Values from experiment

Experiments find that Ge (majority carrier, lightly doped, 300 K) has an electron mobility of 3640 cm²/(V s).
Experiments find that InP (F-43m, zincblende, 300 K) has an electron mobility of 5370 cm²/(V s).
Experiment gives SiC (P63mc, film, 1e+16 carriers per cm³, 6H, n-type homoepitaxial layer, Hall, 298 K) an electron mobility of 351 cm²/(V s).
Experiments find that GaN (film, 1.9e+17 carriers per cm³, n-type epilayer, defective, Hall) has an electron mobility of 331 cm²/(V s).
Experiment gives GaAs (4.7e+17 carriers per cm³, n-type, Te-doped, Hall, 300 K) an electron mobility of 2361 cm²/(V s).
Experiments find that InN (P63mc, wurtzite, 300 K) has an electron mobility of 3600 cm²/(V s).
Experiment gives TiO2 (P42/mnm, rutile, reduced by annealing, Hall, 298 K) an electron mobility of 0.2 cm²/(V s).
Experiments find that GaN (film, 1.6e+17 carriers per cm³, n-type, HVPE film on sapphire, Hall, 300 K) has an electron mobility of 485 cm²/(V s).
Experiment gives VO2 (low-temperature semiconducting, just below the 340 K transition, along rutile c axis, along c, Hall) an electron mobility of 0.5 cm²/(V s).
Experiments find that Si (approximate, 298 K) has an electron mobility of 1300 cm²/(V s).
Experiments find that CeO2 has an electron mobility of 0.01 cm²/(V s).
Experiment gives CdS (n-type, approximate) an electron mobility of 250 cm²/(V s).
Experiment gives InP (n-type, Si-implanted layer, 1.8e17 cm-3 Si, annealed, Fe-doped substrate, lowest-Fe ingot, Hall, 300 K) an electron mobility of 2900 cm²/(V s).
Experiments find that Si (lightly doped, drift) has an electron mobility of 1500 cm²/(V s).
Experiment gives ZnO (film, 5.7e+20 carriers per cm³, doped with 1.0% Al, pulsed laser deposited) an electron mobility of 44 cm²/(V s).
Experiment gives CdS (film, In-doped (2 wt%), n = 1e20 to 1e21 per cm3) an electron mobility of 20 cm²/(V s).